According to lab measurements, BaCrO4 (298 K) has a standard entropy of 158.6 J/(mol K).
In the laboratory, Sn(OH)2 (298 K) shows a standard entropy of 155 J/(mol K).
In the laboratory, NaF (298.15 K) shows a standard entropy of 51.5 J/(mol K).
According to lab measurements, TiBr4 (cubic) has a standard entropy of 241 J/(mol K).
According to lab measurements, Ca2SiO4 (β (larnite), 298 K) has a standard entropy of 127.7 J/(mol K).
According to lab measurements, PbO2 (plattnerite, 298.15 K) has a standard entropy of 71.8 J/(mol K).
In the laboratory, CoSi (298 K) shows a standard entropy of 42.7 J/(mol K).
In the laboratory, Mn (γ) shows a standard entropy of 32.3 J/(mol K).
According to lab measurements, FeCO3 (siderite, 298 K) has a standard entropy of 95.5 J/(mol K).
In the laboratory, Sn (β, white, 298 K) shows a standard entropy of 51.55 J/(mol K).
According to lab measurements, TiH2 (298 K) has a standard entropy of 29.7 J/(mol K).
According to lab measurements, Ca5Si6O17(H2O)5.5 (1.1 nm tobermorite, 298 K) has a standard entropy of 692.5 J/(mol K).
In the laboratory, MnTe (hexagonal, 298 K) shows a standard entropy of 93.7 J/(mol K).
In the laboratory, TlBr (cubic, 298 K) shows a standard entropy of 122.6 J/(mol K).
According to lab measurements, LiTaO3 (hexagonal, 298 K) has a standard entropy of 90 J/(mol K).
According to lab measurements, S (orthorhombic α, 298 K) has a standard entropy of 32 J/(mol K).
According to lab measurements, MgSiO3 (enstatite, 298 K) has a standard entropy of 66.17 J/(mol K).
According to lab measurements, AlI3 (hexagonal, 298 K) has a standard entropy of 189.5 J/(mol K).
According to lab measurements, SnS2 (298 K) has a standard entropy of 87.49 J/(mol K).
According to lab measurements, CaC2 (α, 298 K) has a standard entropy of 70.32 J/(mol K).
In the laboratory, WC (α) shows a standard entropy of 34 J/(mol K).
According to lab measurements, KAlSi3O8 (C2/m, sanidine, 298 K) has a standard entropy of 238 J/(mol K).
According to lab measurements, BaTiO3 (298 K) has a standard entropy of 107.9 J/(mol K).
According to lab measurements, Cu (298 K) has a standard entropy of 33.14 J/(mol K).
In the laboratory, PbS (Fm-3m, galena, 298.15 K) shows a standard entropy of 91.7 J/(mol K).
According to lab measurements, GaI3 (298 K) has a standard entropy of 203.9 J/(mol K).
According to lab measurements, Sn (I41/amd, β (white), 298 K) has a standard entropy of 51.55 J/(mol K).
According to lab measurements, Be (P63/mmc, Mg type, 298 K) has a standard entropy of 9.54 J/(mol K).
According to lab measurements, NaHSO4(H2O) (298.15 K) has a standard entropy of 155 J/(mol K).
In the laboratory, CaZn2 (298 K) shows a standard entropy of 101.7 J/(mol K).
In the laboratory, Ta (298 K) shows a standard entropy of 41 J/(mol K).
In the laboratory, CuO (298 K) shows a standard entropy of 43.6 J/(mol K).